Values from experiment

- NaI (intrinsic, for Na): activation energy of diffusion (experimental) 1.6 eV
- ZnSe (for Ga, 1173 to 1373 K): activation energy of diffusion (experimental) 3 eV
- Si (diamond, migration of interstitial carbon, neutral and positive charge states, for C): activation energy of diffusion (experimental) 0.87 eV
- Ge (for Li, 423 to 1124 K): activation energy of diffusion (experimental) 0.5117 eV